Measured properties

Experiments find that LiGaO2 (clamped, eps22, along b) has a static permittivity of 6.
Experiment gives HfO2 (film, ALD film between oxide layers) a static permittivity of 20.
Experiment gives C (Fd-3m, diamond, CVD diamond window, millimetre-wave) a static permittivity of 5.7.
Experiments find that (Pb0.5Ca0.5)(Fe0.5Ta0.5)O3 (ceramic, at microwave frequencies, sintered at 1250 C) has a static permittivity of 83.
Experiments find that ZnS (component 11, clamped, at 10 kHz, 77 K) has a static permittivity of 8.1.
Experiments find that Y3Ga5O12 (ceramic, microwave frequency) has a static permittivity of 12.
Experiment gives BaSnO3 (Pm-3m, film, cubic perovskite, heteroepitaxial on Nb-doped SrTiO3, 1 kHz to 1 MHz) a static permittivity of 15.
Experiment gives LiTaO3 (trigonal, along a) a static permittivity of 52.
Experiment gives ZnO (P63mc, film, wurtzite, along c) a static permittivity of 11.
Experiments find that CuN3 has a static permittivity of 9.3.
Experiments find that Mg1.92Cu0.08SiO4 (ceramic, microwave frequency) has a static permittivity of 6.3.
Experiments find that ZrTiO4 (Pbcn, ceramic, α-PbO2 type, at 8.3 GHz) has a static permittivity of 42.
Experiments find that KH2AsO4 (tetragonal, small-signal, along c, 298 K) has a static permittivity of 22.
Experiment gives SiO2 (amorphous, film, plasma-deposited film) a static permittivity of 4.9.
Experiment gives BaTiO3 (approximate, perpendicular to ferroelectric axis, in the basal plane, 298 K) a static permittivity of 5000.
Experiments find that InSb (zincblende) has a static permittivity of 17.